Values from experiment

composition, source, electron mobility [cm²/(V s)]
"GaAs (film, 7.7e+14 carriers per cm³, n-type, Ge-doped epitaxial layer, 300 K)", experimental, 7500
"CdO (film, epitaxial, Sn-doped, highest value)", experimental, 607
SiC, experimental, 950
"Al0.13Ga0.87As (film, 3e+15 carriers per cm³, approximate, maximum against temperature, 150 K)", experimental, 3000
"Zn0.936Mg0.064O (film, Al-doped, degenerate n-type, co-sputtered, Hall, 298 K)", experimental, 28.8
"Si (film, 2e+19 carriers per cm³, n+ polycrystalline film, P-doped, solid phase crystallized, after rapid thermal anneal, Hall, 300 K)", experimental, 71